Reported measurements

[lab-measured] K2HgCl4(H2O) (at 589 nm, least principal value): refractive index = 1.648
[lab-measured] Be2(OH)BO3 (Pbca, at 589 nm, hambergite, greatest principal value): refractive index = 1.6278
[lab-measured] SiO2 (at 589 nm, stishovite, mean index): refractive index = 1.806
[lab-measured] B2O3 (amorphous, at 589 nm, glass quenched from equilibrium at 583.5 K, 298 K): refractive index = 1.4534
[lab-measured] Ta2O5 (amorphous, film, at 632.8 nm): refractive index = 2.2136
[lab-measured] PbS (Fm-3m, rock-salt, 300 K): refractive index = 4.1
[lab-measured] Mg2Al2SiO5(OH)4 (at 589 nm, amesite, uniaxial natural mineral, in the basal plane): refractive index = 1.597
[lab-measured] Sc2Si2O7 (at 589 nm, thortveitite, middle principal value): refractive index = 1.793